Laboratory data

Experiments find that Fe2Al2(UO2)2(PO4)4(SO4)(OH)2(H2O)18 (at 589 nm, coconinoite, least principal value) has a refractive index of 1.55.
Experiment gives HfO2 (film, at 230 nm) a refractive index of 2.15.
Experiments find that ZnS (at 600 nm, α, along c, 298 K) has a refractive index of 2.368.
Experiment gives InAs (zincblende, at photon energy near the band gap, 300 K) a refractive index of 3.52.
Experiments find that CaB2Si2O8 (at 535 nm, danburite, greatest principal value) has a refractive index of 1.6393.
Experiment gives MgAl2O4 (at 589 nm, spinel, red gem spinel, Cr-bearing) a refractive index of 1.718.
Experiment gives SnO2 (film, 4e+20 carriers per cm³, oxygen-deficient SnOx doped with 1.4 mol% Sb, spray-deposited) a refractive index of 1.96.
Experiments find that CaSO4(H2O)2 (C2/c, at 589 nm, gypsum, greatest principal value, 292 K) has a refractive index of 1.5296.
Experiments find that Hg2Cl2 (β, tetragonal, along c) has a refractive index of 2.62.
Experiments find that NH4Fe3(SO4)2(OH)6 (at 589 nm, along c) has a refractive index of 1.745.
Experiments find that KBr (at 4000 nm) has a refractive index of 1.533.
Experiment gives PbF2 (Fm-3m, at 9000 nm, fluorite) a refractive index of 1.655.